Experimental results

According to lab measurements, Sr2Fe0.9V0.1MoO6 (polycrystal, extrapolated to 1/H = 0; partial B-site antisite disorder, 5 K) has a saturation moment per atom of 0.267 μB.